When Ti0.989Ga0.011 (P63/mmc, cph (αTi)) is measured, the unit cell is a = 2.95 Å, c = 4.69 Å.

Researchers measured Pd3B (cementite type) and found that its unit cell is a = 4.85 Å, b = 5.46 Å, c = 7.57 Å.